Experimental results

Ni0.6Zn0.4Fe2O4 (spinel, approximate maximum in Ni-Zn series, around 40% Zn, 298 K) by measurement -> saturation magnetisation 0.5 T